Values from experiment

SiO2 (β-cristobalite) was studied experimentally, and its unit cell equals a = 7.134 Å.

YBa2Cu4O8 (orthorhombic) was studied experimentally, and its unit cell equals a = 3.839 Å, b = 3.869 Å, c = 27.243 Å.

Fe2TiO4 (Fd-3m, ceramic, cubic spinel, slowly cooled from 1000 C, small oxygen excess) was studied experimentally, and its unit cell equals a = 8.54 Å.

LaAs2 (high-temperature LaAs2 type (above 750 C), B2/b setting, gamma = 135.16 deg) was studied experimentally, and its unit cell equals a = 12.891 Å, b = 9.14 Å, c = 14.45 Å.

As measured, Pb2TiOF(SeO3)2Cl (monoclinic) is found to have a unit cell of a = 8.286 Å, b = 5.378 Å, c = 10.717 Å.

Cu2HgGeTe4 (tetragonal) was studied experimentally, and its unit cell equals a = 6.129 Å.

As measured, InN (300 K) is found to have a unit cell of a = 3.533 Å, c = 5.693 Å.

As measured, TbTe (Fm-3m, NaCl type, 298 K) is found to have a unit cell of a = 6.115 Å.

As measured, Ag (fcc, derived from recommended density, 300 K) is found to have a unit cell of a = 4.09 Å.

As measured, Ce3CaMg2Al2Si5O19(OH)2F (IMA No. 2002-025) is found to have a unit cell of a = 8.939 Å, b = 5.706 Å, c = 15.855 Å.

Ba2Mo6Se6 (P63/m) was studied experimentally, and its unit cell equals a = 9.07 Å, c = 4.31 Å.

As measured, TlSCN (orthorhombic) is found to have a unit cell of a = 6.8 Å, b = 6.78 Å.